Laboratory data

Ta (Im-3m, bcc, 293 K) | experimental | thermal conductivity 0.54 W/(cm K)
Au (high-purity, 1000 K) | experimental | thermal conductivity 2.7 W/(cm K)
MgSnO3 (bulk density 5.18 g/cm3, water absorption 0.26%, 355.6 K) | experimental | thermal conductivity 0.073 W/(cm K)
WC (ceramic, hot-pressed) | experimental | thermal conductivity 0.8 W/(cm K)